- BaSO4 (barite, along a, 298 to 1158 K): linear thermal expansion coefficient (experimental) 20.7 10⁻⁶/K
- Fe (99.95% pure): linear thermal expansion coefficient (experimental) 12 10⁻⁶/K
- Sc2(MoO4)3 (orthorhombic Sc2(WO4)3 type, along a, 183 to 298 K): linear thermal expansion coefficient (experimental) -8.41 10⁻⁶/K
- TiB2 (mean coefficient): linear thermal expansion coefficient (experimental) 7.8 10⁻⁶/K
- AuZn (298 K): linear thermal expansion coefficient (experimental) 19.9 10⁻⁶/K
- Gd3Sc2Ga3O12 (garnet, Cr,Nd-codoped): linear thermal expansion coefficient (experimental) 7.47 10⁻⁶/K
- SiO2 (amorphous, vitreous silica, 323 to 573 K): linear thermal expansion coefficient (experimental) 0.5 10⁻⁶/K
- Al (polycrystal, 99.98% purity, mean over range, 293 to 573 K): linear thermal expansion coefficient (experimental) 25.5 10⁻⁶/K
- SiO2 (quartz, along c, 20 K): linear thermal expansion coefficient (experimental) 0.133 10⁻⁶/K
- Nb (573 K): linear thermal expansion coefficient (experimental) 7.38 10⁻⁶/K
- PrGaO3 (GdFeO3 type, along b): linear thermal expansion coefficient (experimental) 7.3 10⁻⁶/K
- LiAlSiO4 (high eucryptite, in the basal plane): linear thermal expansion coefficient (experimental) 8.7 10⁻⁶/K